Measured properties

## PrOs4P12 (Im-3, filled skutterudite)
Experimental results
Curie-Weiss temperature: -17 K

## (Mo0.72Rh0.28)0.99Fe0.01 (hcp, 1% Fe dissolved in the alloy, Curie-Weiss fit after subtracting host susceptibility)
Experimental results
Curie-Weiss temperature: -4 K

## Na2MnF5 (powder)
Experimental results
Curie-Weiss temperature: -91 K

## NdNi1.20Al0.80 (P-62m, Fe2P type)
Experimental results
Curie-Weiss temperature: 5 K

## GdFeO3 (Pnma)
Experimental results
Curie-Weiss temperature: -4.3 K

## UN (Fm-3m, NaCl type)
Experimental results
Curie-Weiss temperature: -247 K

## UCo2Ge2 (I4/mmm, LT, ThCr2Si2 type)
Experimental results
Curie-Weiss temperature: -262 K

## Mg2MnRh5B2 (P4/mbm, Curie-Weiss behaviour above 160 K)
Experimental results
Curie-Weiss temperature: -130 K

## Yb2(SO4)3(H2O)8 (C2/c, polycrystal, Curie-Weiss fit above 60 K, up to 293 K)
Experimental results
Curie-Weiss temperature: -42 K

## Nd2(SO4)3 (300 to 673 K)
Experimental results
Curie-Weiss temperature: -18 K

## PrFeSi (P4/nmm, PbFCl type)
Experimental results
Curie-Weiss temperature: 35 K

## GdBa2Cu3O6.52 (tetragonal, vacuum annealed, oxygen-deficient)
Experimental results
Curie-Weiss temperature: -3 K

## CoO (f.c.c.)
Experimental results
Curie-Weiss temperature: -280 K

## GdMn4Al8 (I4/mmm, ThMn12 type)
Experimental results
Curie-Weiss temperature: 4 K

## Cs2CrOCl5 (Fm-3m, K2PtCl6 type)
Experimental results
Curie-Weiss temperature: -14 K

## Fe3W3C (η-carbide type)
Experimental results
Curie-Weiss temperature: -1 K